Q: What activation energy of diffusion has been measured for Fe (polycrystal, γ, for U, 1223 to 1348 K)?
A: 31.8 kcal/mol.

Task: give the experimental result for Co (polycrystal, β, for Co, 1373 to 1678 K).
Answer: activation energy of diffusion 67.7 kcal/mol

Q: What activation energy of diffusion has been measured for UO2.10 (self-diffusion, O/U = 2.10, for U)?
A: 105 kcal/mol.

Task: give the experimental result for Al (from eutectic alloy, for Cu, 713 to 813 K).
Answer: activation energy of diffusion 34.9 kcal/mol